Experiments find that Fe (273 K) has a thermal conductivity of 73.27 W/(m K). Experiments find that NaCl (rock salt, sample pressed at 8000 atm, 83 K) has a thermal conductivity of 18 W/(m K). Experiments find that TiC0.96 (298 K) has a thermal conductivity of 14.4 W/(m K). Experiment gives Cu0.71Zn0.29 (brass, composition converted from weight percent, 573.15 K) a thermal conductivity of 113.97 W/(m K).